Laboratory data

Researchers measured PbI2 (298 K) and found that its formation enthalpy is -41.8 kcal/mol.
When RbCl (298 K) is measured, the formation enthalpy is -105.08 kcal/mol.
When BaI2 (PbCl2 type, 298 K) is measured, the formation enthalpy is -144 kcal/mol.
When BeB2 (298 K) is measured, the formation enthalpy is -15.5 kcal/mol.